formula & method & unit cell \\
\hline
Ca16Al8(OH)54(CO3)(H2O)21 (hydrocalumite, monoclinic cell) & experiment & a = 9.9 Å, b = 11.4 Å, c = 16.8 Å \\
Zr (Im-3m, bcc, at the alpha-beta transition point, 1143 K) & experiment & a = 3.61 Å \\
Pu (polycrystal, ε, bcc, 803 K) & experiment & a = 3.64 Å \\
CsMgCuF6 (Fd-3m, RbNiCrF6 type) & experiment & a = 10.17 Å \\
Eu14Hg51 (P6/m, Gd14Ag51 type) & experiment & a = 13.57 Å, c = 9.74 Å \\
Dy (P63/mmc, hcp, 293 K) & experiment & a = 3.6 Å, c = 5.66 Å \\
Tb0.4Dy0.5Er0.1Co2 (Fd-3m, MgCu2 type) & experiment & a = 7.19 Å \\
Nb2N (Nb2N, h.c.p. Nb sublattice, high-N phase limit) & experiment & a = 3.05 Å, c = 5 Å \\
ZrO2 (monoclinic, 1313 K) & experiment & a = 5.19 Å, b = 5.21 Å, c = 5.39 Å \\
UAsS (P4/nmm, PbFCl type) & experiment & a = 3.88 Å, c = 8.16 Å \\
K2Sn2S5 (monoclinic) & experiment & b = 7.81 Å \\
TaS2 (R-3m, delta) & experiment & a = 3.34 Å, c = 35.94 Å \\